AlPO4 (P6222, β-quartz type, 923 K) by measurement -> unit cell a = 5.029 Å, c = 11.05 Å
LiTaO3 (R3c, rhombohedral R3c) by measurement -> unit cell a = 5.154 Å, c = 13.784 Å
KMgF3 (perovskite, cubic or pseudocubic perovskite cell) by measurement -> unit cell a = 3.973 Å
Se (gray, hexagonal) by measurement -> unit cell a = 4.364 Å, c = 4.959 Å
CsFeF3 (hexagonal perovskite-type) by measurement -> unit cell a = 6.158 Å, c = 14.855 Å
Bi2Te1.53S1.47 (R-3m, 200 K) by measurement -> unit cell a = 4.19 Å, c = 29.445 Å
LiCd (Fd-3m, NaTl type (B32)) by measurement -> unit cell a = 6.701 Å
Hf5Ga1.51Sb1.49 (tetragonal) by measurement -> unit cell a = 10.85 Å, c = 5.502 Å
Fe3C (θ, orthorhombic) by measurement -> unit cell a = 5.092 Å, b = 6.741 Å, c = 4.527 Å
NH4Fe(CrO4)2 (α) by measurement -> unit cell a = 8.192 Å, b = 15.136 Å, c = 5.52 Å
MnTe2 (cP12) by measurement -> unit cell a = 6.94 Å
CaUO4 (R-3m) by measurement -> unit cell a = 3.88 Å, c = 17.5 Å
Kr (Fm-3m, fcc, 77.3 K) by measurement -> unit cell a = 5.74 Å
Ce8Sb2S15 (I41cd, tetragonal) by measurement -> unit cell a = 15.66 Å, c = 19.68 Å
Nd2Ba6Na2(PO4)6F2 (P-6, apatite) by measurement -> unit cell a = 9.91 Å, c = 7.399 Å
CaHPO4(H2O)2 (monoclinic) by measurement -> unit cell a = 5.812 Å, b = 15.18 Å, c = 6.239 Å